MnVO3 (R-3, ilmenite) | lab-measured | Curie temperature 70 K
HoFe0.8Ni0.2O2.8F0.2 | lab-measured | Curie temperature 630 K
ErRh4B4 (uniform ferromagnetic order, reentrant transition) | lab-measured | Curie temperature 0.9 K
CoS2 | lab-measured | Curie temperature 110 K
CoCuFeMnNi (fcc) | lab-measured | Curie temperature 395 K
Rb2CrCl4 (orthorhombically distorted K2NiF4 type) | lab-measured | Curie temperature 52.4 K
Gd5Si1.95Ge1.95Nb0.1 (monoclinic, approximate, minor Gd5Si3 impurity) | lab-measured | Curie temperature 295 K
YFe2 | lab-measured | Curie temperature 552 K
Fe0.945Pd0.055 | lab-measured | Curie temperature 1027 K
ErFe10V2 (I4/mmm, ThMn12 type) | lab-measured | Curie temperature 505 K
Eu0.5Gd0.5Se (polycrystal) | lab-measured | Curie temperature 20 K
Fe97.8B2.2 (film, bcc, electroless-plated supersaturated solid solution) | lab-measured | Curie temperature 903 K